Experimental results

By experiment, one obtains for CuCr2O4 (tetragonal crystals) a density of 5.4 g/cm³.
Measurements on PtCl4(H2O)4 yield a density of 2.43 g/cm³.
By experiment, one obtains for CaCO3 (298 K) a density of 2.7 g/cm³.
By experiment, one obtains for Mn2.7Y0.3Al2.3Si2.7O12 (Ia-3d, garnet) a density of 4.22 g/cm³.
By experiment, one obtains for SmN (theoretical density, cubic) a density of 8.5 g/cm³.
Measurements on (NH4)2Mg(CrO4)2(H2O)6 (298 K) yield a density of 1.84 g/cm³.
By experiment, one obtains for Fe (purified iron, 99.95% Fe) a density of 7.88 g/cm³.
By experiment, one obtains for CoCO3 (sphaerocobaltite) a density of 4.13 g/cm³.
Measurements on Tl2GaF5(H2O) (orthorhombic) yield a density of 6.44 g/cm³.
Measurements on BiNbO4 yield a density of 7.297 g/cm³.
Measurements on LiCl(H2O) yield a density of 1.73 g/cm³.
Measurements on CaSO4 (anhydrite, specific gravity 60/60 F, 289 K) yield a density of 2.96 g/cm³.
Measurements on Tb (hcp, 298 K) yield a density of 8.25 g/cm³.
By experiment, one obtains for Cu(UO2)2(PO4)2(H2O)8 (P4/n, meta-torbernite) a density of 3.7 g/cm³.
Measurements on MgPtCl6(H2O)6 (trigonal) yield a density of 2.437 g/cm³.
Measurements on ZnSe (F-43m) yield a density of 5.263 g/cm³.
Measurements on ReB2 yield a density of 12.669 g/cm³.
Measurements on HgO (montroydite, orthorhombic) yield a density of 11.22 g/cm³.
Measurements on NH4Al(SO4)2(H2O)12 yield a density of 1.642 g/cm³.
By experiment, one obtains for Ge12In2Te15 (cubic, quenched from 590 C) a density of 6.347 g/cm³.
Measurements on FeSi2 (tetragonal) yield a density of 4.99 g/cm³.
By experiment, one obtains for La a density of 6.14 g/cm³.
By experiment, one obtains for (PbCO3)2Pb(OH)2 (powder, pigment, specific gravity) a density of 6.7 g/cm³.
Measurements on Na3Li3Al2F12 (cryolithionite, given as specific gravity, 298 K) yield a density of 2.77 g/cm³.